Table 3. Energy gap of some solids
Material	$E_g$ (eV)
caesium chloride	8.3
Cs2SnI3Br3	1.43